Values from experiment

| compound | unit cell, measured |
|---|---|
| SbTeI (monoclinic) | a = 13.701 Å, b = 4.242 Å, c = 9.2 Å |
| Ti2Co3Ge (P63/mmc, MgZn2 type) | a = 4.867 Å, c = 7.59 Å |